| composition | magnetic order, measured |
|---|---|
| Tm3Co11B4 | ferrimagnetic |
| ErRh4B4 (re-entrant superconductor, below lower critical temperature) | ferromagnetic |
| GdBa2Cu3O7 (Gd sublattice) | antiferromagnetic |
| ThFe3 (R-3m, PuNi3 type) | ferromagnetic |